| formula | diffusion coefficient [cm²/s], measured |
|---|---|
| Be (for H, 473 K) | 5e-08 |
| LiF (from MgO film in air, oxygen co-diffusing, thermal anneal without irradiation, for Mg, 1073 K) | 1.5e-11 |
| FeO (Fe1-xO at 0.85 of melting temperature, for O, 1400 K) | 1e-11 |
| InP (weakly dependent on Zn concentration, for Zn, 1073 K) | 2e-08 |
| Mg (chemical diffusion, 0.025 at.% U, for U, 773 K) | 3.3e-11 |
| Cr9.5Ni20.4Co70 (fcc, ternary interdiffusion, main coefficient, Co as solvent, solvent-fixed frame, for Ni, 1573 K) | 2.3e-10 |
| Si (some tabulated values extrapolated from lower temperatures, for Sb, 1473 K) | 3e-13 |
| SiO2 (amorphous, for O2, 1273 K) | 6.6e-09 |
| Fe (for Ni, 1123 K) | 1.15e-11 |
| Cu0.983Sn0.017 (polycrystal, for Sn, 1089 K) | 1.2e-09 |
| Si (for Li, 1073 K) | 2e-06 |
| Cu0.795Zn0.205 (α, partial (intrinsic) coefficient from interdiffusion with markers, for Cu, 1128 K) | 2e-09 |
| Cu (at 0.95 of melting temperature, for Cu) | 2.4e-09 |
| Si (intrinsic, for Si, 1451 K) | 4.6e-14 |
| Cu0.603Ag0.129Au0.268 (fcc, main ternary interdiffusion coefficient, Au solvent-fixed frame, for Cu, 998 K) | 2.3e-10 |
| Fe (volume self-diffusion at 0.9 of melting point, for Fe, 1627 K) | 3.8e-10 |